Measured properties

composition	refractive index (experimental)
CaF2 (at 587.6 nm)	1.4
PbSiO3 (at 589 nm, monoclinic, single value)	2
ThSiO4(H2O)4 (at 589 nm, hydrothorite, single tabulated index)	1.6
KCl (visible light, dry salt)	1.5